Values from experiment

[experimental] Mg0.06Fe1.94SiO4 (Pnma, at 589 nm, olivine, natural mineral, minor Mn and Ca, least principal value): refractive index = 1.8
[experimental] Si (Fd-3m, at 12000 nm, diamond): refractive index = 3.4
[experimental] Ca12Al14O33(H2O) (cubic, hydrated C12A7, about 1.4 wt% water): refractive index = 1.6
[experimental] LiI (Eu-activated, 6Li isotope, at emission maximum 470-485 nm): refractive index = 2
[experimental] Si (at 600 nm): refractive index = 4
[experimental] Ca(UO2)3(MoO4)3(OH)2(H2O)8 (at 589 nm, calcurmolite, single value): refractive index = 1.8
[experimental] K4Fe(CN)6 (middle principal value): refractive index = 1.6
[experimental] SiC: refractive index = 2.7
[experimental] GaP (polycrystal, at 780 nm, Se- or Te-doped, n~1e18 cm-3, 87 K): refractive index = 3.1
[experimental] CsAl(SO4)2(H2O)12 (at 589 nm, alum): refractive index = 1.5
[experimental] Al2O3 (at 706.5 nm, ruby, ruby, 0.05 wt% Cr, along c, 295 K): refractive index = 1.8
[experimental] FeCr2O4 (chromite, visible, relative to air): refractive index = 2.1
[experimental] CaF2 (at 10600 nm): refractive index = 1.3
[experimental] Pt(NH3)3Br2 (least principal value): refractive index = 1.7
[experimental] Pb5(VO4)3Cl (P63/m, at 589 nm, vanadinite, apatite type, in the basal plane): refractive index = 2.4
[experimental] CdS (at 633 nm, hexagonal, point group 6mm, in the basal plane): refractive index = 2.5
[experimental] CuSO4(H2O)5 (at 589 nm, least principal value): refractive index = 1.5
[experimental] LaOBr (tetragonal, Tb- or Tm-doped phosphor): refractive index = 2
[experimental] LiNbO3 (film, at 632.8 nm, TE polarization, sputtered on sapphire): refractive index = 2.3
[experimental] Al6Si2O13 (at 589 nm, mullite, greatest principal value): refractive index = 1.7
[experimental] As2S3 (amorphous, at 640 nm, glass): refractive index = 2.6
[experimental] PtBr2I2 (at 589 nm, middle principal value): refractive index = 2
[experimental] Y3Al5O12: refractive index = 1.8
[experimental] FeAsO4(H2O)2 (Pbca, at 589 nm, scorodite, natural mineral, middle principal value): refractive index = 1.8
[experimental] Ca2B5SiO9(OH)5 (polycrystal, at 589 nm, howlite, mean index, massive natural mineral): refractive index = 1.6
[experimental] K2Mg(SO4)2(H2O)6 (at 589 nm, schoenite (picromerite), middle principal value): refractive index = 1.5
[experimental] CaMgB6O11(H2O)6 (at 589 nm, hydroboracite, least principal value): refractive index = 1.5
[experimental] Cu3(AsO4)2 (at 589 nm, middle principal value): refractive index = 1.9
[experimental] AgAsS2 (at 589 nm, trechmannite, in the basal plane): refractive index = 2.6
[experimental] CaCo(AsO4)(OH) (P212121, at 589 nm, cobaltaustinite, least principal value): refractive index = 1.8
[experimental] NiSO4(H2O)7 (at 589 nm, middle principal value, 298 K): refractive index = 1.5
[experimental] Zn2SiO4 (at 589 nm, willemite, single value for birefringent crystal): refractive index = 1.7